| composition | band gap [eV], experimental |
|---|---|
| Ba5Nb4O15 (powder) | 3.9 |
| HgS (cinnabar, α) | 2.0 |